Measured properties

| formula | resistivity [μΩ cm], lab-measured |
|---|---|
| W (aged filament, 1400 K) | 36 |
| Al (conductivity, reference value at 0 C, 273 K) | 2.5 |